Experimental results

[experimental] Li2B4O7 (along a, 293 to 308 K): linear thermal expansion coefficient = 11 10⁻⁶/K
[experimental] SrTiO3 (perovskite): linear thermal expansion coefficient = 7.9 10⁻⁶/K